Values from experiment

By experiment, one obtains for LaNi4.5Al0.5H5.32 (from proton NMR jump rates, T1rho above minimum, for H) an activation energy of diffusion of 360 meV. By experiment, one obtains for Fe (Im-3m, bcc, positive muon, not hydrogen, for mu+) an activation energy of diffusion of 17 meV.